Values from experiment

In the laboratory, Sc (at 3.19 nm, near absorption edge, low-absorption side) shows an extinction coefficient of 0.00029. In the laboratory, Al (at 632.8 nm) shows an extinction coefficient of 7.5. According to lab measurements, Ag (film, at 650 nm, evaporated) has an extinction coefficient of 4.2. According to lab measurements, Ag (at 633 nm) has an extinction coefficient of 4. According to lab measurements, AlSb (at 20000 nm, 300 K) has an extinction coefficient of 0.001. In the laboratory, Tl (at 633 nm) shows an extinction coefficient of 2.4. According to lab measurements, Ga (at 589 nm, solid, melted between cover glasses and recrystallised) has an extinction coefficient of 5.4. In the laboratory, InP (at 99.1 nm) shows an extinction coefficient of 0.86.